Laboratory data

Pb4As2S7 (jordanite) was studied experimentally, and its density equals 6.3842 g/cm³.